## Ag3SbS3 (P21/c, pyrostilpnite, calculated from lattice constants)
Experimental results
density: 5.97 g/cm³

## MgO (Fm-3m, rock salt, bulk density, 293 K)
Experimental results
density: 3.579 g/cm³

## Fe2O3 (maghemite, γ, defect spinel)
Experimental results
density: 4.87 g/cm³

## HfN (fcc)
Experimental results
density: 13.8 g/cm³